Experimental results

Experiment gives CdCr2Se4 (Fd-3m, spinel, optical absorption edge, 190 K) an optical gap of 1.35 eV. Experiments find that SnS (P213, film, cubic) has an optical gap of 1.67 eV. Experiment gives CdO (film, direct; solution-deposited on glass, 0.1 M precursor, Tauc plot) an optical gap of 1.99 eV. Experiments find that TiO2 (film, ALD film, 45-70 nm thick, optical transmittance) has an optical gap of 3.74 eV. Experiment gives Cd3In2Te6 (optical studies) an optical gap of 1.16 eV. Experiment gives In2O3 (film, direct allowed, 74.3 nm thick, O2 pressure 3E-5 mbar, annealed at 400 C, Tauc plot) an optical gap of 3.56 eV. Experiments find that CuInSe2 (I-42d, film, chalcopyrite, direct, fundamental transition, p-type, slightly Cu-poor (Cu/In 0.94), photoacoustic spectroscopy, 298 K) has an optical gap of 1.01 eV. Experiments find that Ga2O3 (C2/m, β, optical absorption) has an optical gap of 4.7 eV. Experiments find that YTiO3 (Pnma, distorted perovskite, GdFeO3-type, approximate, Mott-Hubbard insulator) has an optical gap of 1.0 eV. Experiments find that CdS (film, buffer layer in CIGSS solar cell, quantum efficiency) has an optical gap of 2.42 eV. Experiment gives Mg0.05Zn0.95O (film, 4.4e+19 carriers per cm³, onset of eps2, n-type, Ga-doped, 3 at.% Ga in target, target composition, spectroscopic ellipsometry, 298 K) an optical gap of 3.65 eV. Experiment gives ZnS (F-43m, zincblende) an optical gap of 3.54 eV. Experiments find that RuP2 (approximate, sintered sample, diffuse reflectance, 298 K) has an optical gap of 1.0 eV. Experiments find that Ga0.927Ge0.073N0.877 (film, 3.2e+15 carriers per cm³, wurtzite, direct Tauc plot, n-type, sputtered at 90 W, UV-Vis Tauc plot, 298 K) has an optical gap of 3.14 eV. Experiments find that LaAlO3 (amorphous) has an optical gap of 5.6 eV. Experiments find that ZnO (film) has an optical gap of 3.4 eV. Experiments find that AlN (light polarised E perpendicular to c, in the basal plane) has an optical gap of 5.88 eV. Experiment gives Zn0.92Co0.08O (film, 90 nm thick film, Tauc plot) an optical gap of 3.32 eV. Experiments find that Si (amorphous, film, quasi-amorphous film, surface photovoltage spectroscopy) has an optical gap of 1.9 eV. Experiment gives TiO2 (I41/amd, film, anatase, indirect Tauc plot, pulsed laser deposited, transmittance) an optical gap of 3.3 eV. Experiments find that Cu3N (film, indirect, sputtered in pure N2 at 3.5 Pa, Tauc plot) has an optical gap of 1.55 eV. Experiments find that CdS (film, In-coated film annealed in air at 450 C, In diffused in, optical absorption derivative) has an optical gap of 2.47 eV. Experiment gives La2O3 (approximate, optical) an optical gap of 5.5 eV. Experiment gives AgInO2 (film, 3.3e+20 carriers per cm³, delafossite, direct allowed, approximate, Sn doped, n-type, optical transmission, 298 K) an optical gap of 4.1 eV. Experiment gives SnO2 (film, unirradiated film, 17 nm grains, Tauc exponent 1/2, UV-visible absorption) an optical gap of 3.55 eV. Experiment gives TiO2 (film, spray-pyrolysed film of mixed structure, undoped) an optical gap of 3.6 eV. Experiment gives GeSe9 (amorphous, approximate) an optical gap of 2.0 eV. Experiments find that MoO3 (film, CVD at 200 C, as-deposited, mixed amorphous and crystalline, Tauc plot) has an optical gap of 2.89 eV. Experiment gives TeO2 (film, as-deposited, thermally evaporated, 50 nm thick, direct allowed transition, optical absorption) an optical gap of 3.75 eV. Experiments find that In2O3 (film, direct allowed, 70 nm thick, annealed at 200 C, Tauc plot) has an optical gap of 3.68 eV. Experiment gives Ga2O3 (amorphous, film, undoped, printed from liquid metal, Tauc plot) an optical gap of 4.95 eV. Experiments find that Zn0.92Li0.08O (film, direct, nominal Li content, sol-gel film on glass, Tauc plot) has an optical gap of 3.18 eV.